Sb2Te3 has a 0.3 eV bandgap.

It takes 1.16 eV to lift an electron across the bandgap of Al0.4Ga0.6Sb.